Measured properties

Experiments find that CuInSe2 (direct, p-type) has a band gap of 1.04 eV.
Experiment gives KEuSiS4 (monoclinic) a band gap of 1.72 eV.
Experiment gives Cs2AgBiCl6 (indirect) a band gap of 2.8 eV.
Experiment gives CdTe (thermal gap from conductivity between 820 and 1350 K, intrinsic electrical conductivity) a band gap of 1.58 eV.
Experiment gives AlP (F-43m, zincblende, indirect, X minimum, 4 K) a band gap of 2.52 eV.
Experiments find that BeO (P63mc, bromellite) has a band gap of 10.2 eV.
Experiments find that Zn2In2S5 (R3m, IIIa, direct, E perpendicular to c, absorption, 300 K) has a band gap of 2.7 eV.
Experiment gives C (Fd-3m, diamond, 300 K) a band gap of 5.3 eV.
Experiment gives K2ZnSn3Se8 (orthorhombic) a band gap of 2.1 eV.
Experiment gives GaN (film, unstrained C-plane film, derived from reflectance spectra, reflectance, 10 K) a band gap of 3.5 eV.
Experiment gives InN (P63mc, film, wurtzite, direct, corrected to zero carrier density and zero strain, spectroscopic ellipsometry, 298 K) a band gap of 0.68 eV.
Experiments find that AlN (P63mc, wurtzite, direct, 0 K) has a band gap of 6.09 eV.
Experiments find that Si0.7Ge0.3 (amorphous, film, hydrogenated and fluorinated, glow-discharge film) has a band gap of 1.4 eV.
Experiments find that ZnGeN2 has a band gap of 3.2 eV.
Experiments find that Ga0.52In0.48P (film, partially CuPt-ordered epilayer on GaAs(001), 0° offcut, photoluminescence excitation, 5 K) has a band gap of 2.0 eV.
Experiments find that CuInS2 (film) has a band gap of 1.55 eV.
Experiments find that ZnTe (free-standing bulk, direct at zone centre) has a band gap of 2.38 eV.
Experiments find that CuGaTe2 (I-42d, chalcopyrite, direct) has a band gap of 1.24 eV.
Experiment gives InP (cubic, direct, 4.2 K) a band gap of 1.42 eV.
Experiment gives Al0.48In0.52As (direct, at Gamma, 300 K) a band gap of 1.45 eV.
Experiment gives Ga0.39In0.61As (polycrystal, direct, n = 5e16 to 2.5e18 cm-3, photoconductivity, 210 K) a band gap of 0.67 eV.
Experiments find that Sr0.94Ir0.77O2.68 (orthorhombic perovskite, charge gap of insulating state below 185 K) has a band gap of 0.03 eV.
Experiment gives GaN (film, cubic (β), on MgO, electron concentration at least 1e18 cm-3, excitonic effects neglected, modulated photoreflectance, 300 K) a band gap of 3.23 eV.
Experiment gives Ag2S (α, monoclinic, 0 K) a band gap of 1.3 eV.
Experiment gives SrTiO3 (perovskite, Nb-doped, n-type, approximate) a band gap of 3.2 eV.
Experiment gives Sb2Se3 (orthorhombic, direct, approximate) a band gap of 1.0 eV.
Experiment gives Si (p-type, 200 nm wires) a band gap of 1.1 eV.
Experiment gives GaAs (direct, optical spectra) a band gap of 1.55 eV.
Experiment gives Se (trigonal, 5 K) a band gap of 1.9 eV.
Experiments find that ZnTe (F-43m, sphalerite, direct, 300 K) has a band gap of 2.2 eV.
Experiments find that I2 (approximate value, along in the layer planes) has a band gap of 1.3 eV.
Experiments find that AlAs (indirect, X-point, 300 K) has a band gap of 2.15 eV.